Reported measurements

- MoSi2 (approximate value, 298 K): Poisson's ratio (experimental) 0.17
- Fe (120 K): Poisson's ratio (experimental) 0.284
- Zr (P63/mmc, α (hcp), 298 K): Poisson's ratio (experimental) 0.35
- Ru (P63/mmc, hcp): Poisson's ratio (experimental) 0.25
- Mo (Im-3m, bcc, 298 K): Poisson's ratio (experimental) 0.293
- PbMoO4 (Hill average from single-crystal elastic constants, 298 K): Poisson's ratio (experimental) 0.348
- MgAl2O4 (isotropic, derived from measured elastic moduli, 1000 K): Poisson's ratio (experimental) 0.278
- Au (polycrystal, fcc, Voigt average from single-crystal elastic constants): Poisson's ratio (experimental) 0.412
- KCl (isotropic average from elastic constants, 850 K): Poisson's ratio (experimental) 0.288
- V (bcc): Poisson's ratio (experimental) 0.35
- Ba6Er2Al4O15 (ceramic, about 96% dense ceramic, 298 K): Poisson's ratio (experimental) 0.178
- ZnSe (F-43m): Poisson's ratio (experimental) 0.31
- LiKSO4 (from measured elastic constants, load along c, along c): Poisson's ratio (experimental) 0.28
- B4C (ceramic, hot-pressed): Poisson's ratio (experimental) 0.167
- Al2O3 (R-3c, ceramic, α, 99.9% pure, 3.99 g/cm3, grain size 15-45 um): Poisson's ratio (experimental) 0.22
- Re (polycrystal, 298 K): Poisson's ratio (experimental) 0.29
- AlN (ceramic, hot-pressed, 298 K): Poisson's ratio (experimental) 0.24
- Ni (polycrystal, commercially pure nickel, grade Ni200, 373 K): Poisson's ratio (experimental) 0.28
- Al (polycrystal, annealed, commercial purity): Poisson's ratio (experimental) 0.34
- CdGeAs2: Poisson's ratio (experimental) 0.32
- NaBr (Fm-3m, rock salt, from stiffness constants, along [100]): Poisson's ratio (experimental) 0.2
- Ti2O3 (R-3c, α-Al2O3 type, Hill average of single-crystal constants, 300 K): Poisson's ratio (experimental) 0.303
- Sb: Poisson's ratio (experimental) 0.31
- Co: Poisson's ratio (experimental) 0.32
- Al2O3 (ceramic, sintered): Poisson's ratio (experimental) 0.16
- W0.95Re0.05 (296 K): Poisson's ratio (experimental) 0.3
- Be (polycrystal, I-70A grade, slight BeO content): Poisson's ratio (experimental) 0.08
- SiC (polycrystal, cubic, polycrystal average from single-crystal data, 293 K): Poisson's ratio (experimental) 0.181
- Be (polycrystal, grade I-701-H): Poisson's ratio (experimental) 0.043
- Al2O3 (ceramic, 99.5% purity, 298 K): Poisson's ratio (experimental) 0.22
- RbMnF3 (Pm-3m, perovskite (cubic), Hill average from single-crystal constants, 295 K): Poisson's ratio (experimental) 0.283
- InAs (polycrystal): Poisson's ratio (experimental) 0.28